Experimental results

composition, source, unit cell
"Sm (P63/mmc, hcp-4 (dhcp), 298 K)", experimental, "a = 3.62 Å, c = 11.66 Å"
Gd2Fe17C3, experimental, "a = 8.68 Å, c = 12.69 Å"
MnBr2(H2O)2, experimental, "a = 7.76 Å, b = 8.99 Å, c = 3.88 Å"
"Sc(H2O)2(BP2O8) (hexagonal, dehydrated at 300 C)", experimental, "a = 9.54 Å, c = 15.77 Å"
"CeRu3C (Pm-3m, perovskite (C-filled Cu3Au type))", experimental, a = 4.14 Å
"WBe2 (P63/mmc, C14)", experimental, "a = 4.45 Å, c = 7.28 Å"
"AuSn (P63/mmc, NiAs type)", experimental, "a = 4.31 Å, c = 5.51 Å"
W2CoB2 (W2CoB2 type (oI10)), experimental, "a = 7.08 Å, b = 4.56 Å, c = 3.18 Å"
"GdSi2 (I41/amd, α-ThSi2 type)", experimental, "a = 4.1 Å, c = 13.61 Å"
"GdB6 (cubic, CsCl type)", experimental, a = 4.11 Å
Fe7Si8O22(OH)2 (grunerite), experimental, c = 5.34 Å
"HBr (orthorhombic, disordered, deuterated, DBr, 107 K)", experimental, "a = 5.56 Å, b = 5.65 Å, c = 6.12 Å"
Ba2GeS4 (orthorhombic), experimental, a = 8.98 Å
"Be (cubic, high-temperature phase, above 1250 C)", experimental, a = 2.55 Å
MoO3 (orthorhombic), experimental, "a = 3.96 Å, b = 13.86 Å, c = 3.7 Å"
"GdOBr (P4/nmm, PbFCl type)", experimental, "a = 3.9 Å, c = 8.12 Å"
"NaTl2Bi(NO2)6 (Fm-3, K3Co(NO2)6 type)", experimental, a = 11.01 Å
KF(H2O2)2, experimental, "a = 11.26 Å, b = 6.07 Å, c = 12.16 Å"
"Cr3Ge (Pm-3n, A15)", experimental, a = 4.63 Å
Pb2Te3O8 (orthorhombic), experimental, "a = 19.52 Å, b = 7.12 Å, c = 18.81 Å"
"FeO (Fm-3m, rock-salt, Fe-deficient Fe1-xO)", experimental, a = 4.33 Å
MgBaF4, experimental, "a = 4.12 Å, b = 14.51 Å, c = 5.84 Å"
"KZn13 (Fm-3c, NaZn13 type (D2_3))", experimental, a = 12.36 Å
"Ca(NH3)6Br2 (Fm-3m, K2PtCl6 type)", experimental, a = 10.71 Å
"Mo2B (I4/mcm, C16)", experimental, "a = 5.55 Å, c = 4.75 Å"
KSb (LiAs type), experimental, "a = 7.16 Å, b = 6.92 Å, c = 13.36 Å"
(NH4)6P6O18(NH4Br)(H2O), experimental, "a = 6.68 Å, b = 10.11 Å, c = 19.3 Å"
Mn2Y8Si6O26 (apatite), experimental, "a = 9.32 Å, c = 6.69 Å"
Tl2Ba2Ca2Cu3O10 (Tl-2223), experimental, c = 35.67 Å
Co(BrO3)2(H2O)6 (Pa-3), experimental, a = 10.35 Å
UOSe (tetragonal), experimental, "a = 3.9 Å, c = 6.98 Å"
"CsSbF6 (R-3m, powder, trigonal)", experimental, "a = 7.9 Å, c = 8.25 Å"